TiCl2 was studied experimentally, and its Néel temperature equals 103.15 K.

TbRu4P12 (filled skutterudite) was studied experimentally, and its Néel temperature equals 20 K.

Tb2O2Bi (polycrystal) was studied experimentally, and its Néel temperature equals 11.1 K.

As measured, MnIn0.6Cr1.4S4 (Fd-3m, spinel) is found to have a Néel temperature of 17 K.

As measured, FeCl2 (R-3m) is found to have a Néel temperature of 23 K.

PuC (NaCl type, approximate) was studied experimentally, and its Néel temperature equals 100 K.

As measured, Gd0.45Y0.55 (extrapolated to 1 bar from high-pressure data) is found to have a Néel temperature of 161 K.

As measured, YbNi3Al9 (R32, ErNi3Al9 type, approximate) is found to have a Néel temperature of 3.4 K.

CeAl2 was studied experimentally, and its Néel temperature equals 3.9 K.

As measured, Ce (P63/mmc, β (dhcp), ordering on hexagonal sites) is found to have a Néel temperature of 13.7 K.

EuSe (fcc) was studied experimentally, and its Néel temperature equals 4.6 K.

GeCo2O4 (spinel) was studied experimentally, and its Néel temperature equals 23.5 K.

ErPd2Sn (Fm-3m, L2_1 (Heusler)) was studied experimentally, and its Néel temperature equals 1 K.

As measured, Eu (Im-3m, polycrystal, bcc) is found to have a Néel temperature of 87 K.

As measured, MnSi (P213, film, B20, helimagnetic ordering, epitaxial thin film) is found to have a Néel temperature of 45 K.

EuPb3 was studied experimentally, and its Néel temperature equals 22 K.

GdBa2Cu3O7 (approximate; ordering of Gd moments) was studied experimentally, and its Néel temperature equals 2.2 K.

As measured, CeB6 (zero field, below antiferroquadrupolar order at 3.3 K) is found to have a Néel temperature of 2.3 K.

As measured, Fe0.49Rh0.51 (fcc, approximate, nearly equiatomic) is found to have a Néel temperature of 90 K.

FeO (Fm-3m, NaCl type) was studied experimentally, and its Néel temperature equals 190 K.

As measured, CeVO3 (V sublattice ordering) is found to have a Néel temperature of 135 K.

DyAlO3 (perovskite type) was studied experimentally, and its Néel temperature equals 3.5 K.

CoSiF6(H2O)6 (low-temperature modification, weak ferromagnetism below transition) was studied experimentally, and its Néel temperature equals 0.19 K.

LaTiO3 (Pnma, orthorhombic) was studied experimentally, and its Néel temperature equals 125 K.

Li0.77FePS3 (lithium intercalated) was studied experimentally, and its Néel temperature equals 56 K.

As measured, Ni3B7O13Cl (Pca21, to weak ferromagnet) is found to have a Néel temperature of 25 K.

As measured, CsMnCl3 (R-3m, I) is found to have a Néel temperature of 69 K.

TmFeO3 (Fe sublattice ordering) was studied experimentally, and its Néel temperature equals 634 K.

As measured, CrSb (hexagonal) is found to have a Néel temperature of 723 K.

CaFeO3 (GdFeO3 type, helical spin structure) was studied experimentally, and its Néel temperature equals 125 K.

As measured, SmH2 (Fm-3m, fluorite type) is found to have a Néel temperature of 9.6 K.

MnIn0.8Cr1.2S4 (Fd-3m, spinel) was studied experimentally, and its Néel temperature equals 16 K.